{"formula": "NiFe2O4", "source": "measured", "Curie temperature [°C]": 590}
{"formula": "Mg1.1Fe1.8Ti0.1O4 (Fd-3m, polycrystal, spinel, quenched from 900 C)", "source": "measured", "Curie temperature [°C]": 242}
{"formula": "Li0.5Fe2.5O4 (inverse spinel)", "source": "measured", "Curie temperature [°C]": 620}
{"formula": "Ni0.895Sn0.105 (supersaturated solid solution quenched from 1000 C)", "source": "measured", "Curie temperature [°C]": -32}
{"formula": "Fe3Pt (disordered alloy)", "source": "measured", "Curie temperature [°C]": 71}
{"formula": "Mn0.9Zn0.5Fe1.6O4 (Fd-3m, film, spinel, LPE film, nominal composition, approximate)", "source": "measured", "Curie temperature [°C]": 110}
{"formula": "Fe78Si10B12 (amorphous)", "source": "measured", "Curie temperature [°C]": 425}
{"formula": "(MnO)28(ZnO)22.5(Fe2O3)49.5 (polycrystal)", "source": "measured", "Curie temperature [°C]": 114}
{"formula": "Fe (purified iron, 99.95% Fe)", "source": "measured", "Curie temperature [°C]": 770}
{"formula": "BaZnFe6O11 (R-3m, Y-type hexagonal ferrite)", "source": "measured", "Curie temperature [°C]": 135}
{"formula": "Li0.8125Zn0.075Fe1.3125Mn0.02Ti0.7Al0.1O4 (ceramic)", "source": "measured", "Curie temperature [°C]": 207}
{"formula": "Ni0.388Fe0.612", "source": "measured", "Curie temperature [°C]": 310}
{"formula": "Fe60Nd24Al16 (Al-stabilised non-cubic platelet phase in sintered Fe-Nd-B magnet, analysed composition)", "source": "measured", "Curie temperature [°C]": 190}
{"formula": "Ni0.768Mn0.232 (fcc, disordered alloy, 22 wt% Mn)", "source": "measured", "Curie temperature [°C]": 0}
{"formula": "Fe (α, bcc)", "source": "measured", "Curie temperature [°C]": 771}
{"formula": "Fe2.69Ti0.31O4", "source": "measured", "Curie temperature [°C]": 400}